Measured properties

formula & method & defect level below the conduction band [meV] \\
\hline
CdS (donor, cation site, for Ga) & experiment & 33 \\
Si (double donor, shallow level, photoionization threshold, formed at 600 C, for oxygen-related donor) & experiment & 19.8 \\
GaP (donor, P site, for O) & experiment & 897 \\
Ge (donor, triplet state; singlet lies 0.57 meV deeper, for Sb) & experiment & 9.6 \\
Si (for Ti) & experiment & 90 \\
SiC (P63mc, 6H, donor, C site, cubic site, for N) & experiment & 137 \\
Si (double donor, neutral centre (0/+), isolated, ground state 1s(A1), for Te) & experiment & 198.8 \\
GaAs (film, apparent thermal emission activation energy, undoped MOVPE layer, for EL2) & experiment & 830 \\
SiC (F-43m, 3C, donor, shallower level (ED1), for N) & experiment & 54 \\
GaN (shallow donor, low temperature, for O) & experiment & 33.5 \\
GaP (donor A, interstitial Li on Ga-type site, approximate value, for Li) & experiment & 56 \\
Ge (donor, 1s(A1) ground state, for As) & experiment & 14.18 \\
SiC (P63mc, 6H, donor, cubic site, for N, 298 K) & experiment & 140 \\
SiC (P63mc, 4H, donor, hexagonal site, for N) & experiment & 50 \\
GaP (donor, Ga site, for Si, 20 K) & experiment & 85 \\
GaP (F-43m, zincblende, donor, for Si) & experiment & 82.1 \\